Values from experiment

By experiment, one obtains for Ta0.17Nb0.33Hf0.17Zr0.17Ti0.17 (calorimetric) a Debye temperature of 192.3 K.

By experiment, one obtains for SrPt2Sb2 (polycrystal, calorimetric) a Debye temperature of 183 K.

By experiment, one obtains for Ba8Ga15.88Si30.12 (powder, type-I clathrate, diffraction) a Debye temperature of 317 K.

Measurements on LiCl (Fm-3m, rock salt, Hill average of measured single-crystal constants, elastic, 295 K) yield a Debye temperature of 392 K.

By experiment, one obtains for KCl (from low-temperature specific heat, calorimetric) a Debye temperature of 235 K.

Measurements on SmS (Fm-3m, NaCl structure, from measured elastic constants, elastic) yield a Debye temperature of 268 K.

Measurements on Ge (Fd-3m, diamond structure, approximate value) yield a Debye temperature of 370 K.

Measurements on Pu (I4/mmm, powder, δ', diffraction) yield a Debye temperature of 77 K.

By experiment, one obtains for Mn a Debye temperature of 420 K.

Measurements on VO2 (powder, insulating phase, evaluated at 150 K, calorimetric, 150 K) yield a Debye temperature of 700 K.

Measurements on Ga (Debye fit to heat capacity where Cv is about half the Dulong-Petit value, calorimetric) yield a Debye temperature of 240 K.

Measurements on Ge (from low-temperature T^3 heat capacity, calorimetric) yield a Debye temperature of 370 K.